{"formula": "Na0.935Ca0.045K0.02Al1.045Si2.955O8 (at 589 nm, albite, natural, least principal value)", "source": "measured", "refractive index": 1.5283}
{"formula": "ZnS (F-43m, at 488 nm, sphalerite)", "source": "measured", "refractive index": 2.433}
{"formula": "PbCO3 (at 527 nm, cerussite, middle principal value)", "source": "measured", "refractive index": 2.0919}
{"formula": "Al2SiO5 (andalusite, red light, least principal value)", "source": "measured", "refractive index": 1.632}
{"formula": "Tl2Mn(SO4)2(H2O)6 (at 589 nm, least principal value)", "source": "measured", "refractive index": 1.5861}
{"formula": "NaAlSi2O6 (C2/c, at 589 nm, jadeite, least principal value)", "source": "measured", "refractive index": 1.65}
{"formula": "Ca2B5O8(OH)2Cl (at 589 nm, parahilgardite, greatest principal value)", "source": "measured", "refractive index": 1.664}
{"formula": "Al0.4Ga0.6As (at 700 nm)", "source": "measured", "refractive index": 3.5}
{"formula": "Al (at 400 nm)", "source": "measured", "refractive index": 0.4}
{"formula": "CaZrO3 (Pnma, at 589 nm, orthorhombic perovskite, greatest principal value)", "source": "measured", "refractive index": 2.06}
{"formula": "Ca4Al2(OH)14(H2O)6 (P21, at 589 nm, hydrocalumite, greatest principal value)", "source": "measured", "refractive index": 1.557}
{"formula": "MnTiO3 (at 589 nm, pyrophanite, relative to air, along c)", "source": "measured", "refractive index": 2.21}
{"formula": "As2O3 (monoclinic, middle principal value)", "source": "measured", "refractive index": 1.92}
{"formula": "NaAl(CO3)(OH)2 (at 589 nm, dawsonite, middle principal value)", "source": "measured", "refractive index": 1.537}
{"formula": "PbSbO2Cl (Cmcm, at 671 nm, nadorite, Li light, Djebel Nador sample, least principal value)", "source": "measured", "refractive index": 2.3}
{"formula": "Al2SiO4F2 (at 589 nm, topaz, white and blue gem topaz, greatest principal value)", "source": "measured", "refractive index": 1.62}